composition	cohesive energy (lab-measured) [kJ/mol]
Co (formation enthalpy of gaseous atoms at 25 C, 298 K)	425
Tl (sublimation enthalpy at 298 K, 298 K)	182.2
Na (standard enthalpy of atomisation, not 0 K, 298 K)	107.8
Pr (atomisation enthalpy at 298 K, 298 K)	355.6
Cu (enthalpy of atomisation)	338.3
U	522
Cs (Im-3m, bcc)	76.5
Na (standard sublimation enthalpy to gaseous atoms)	108.7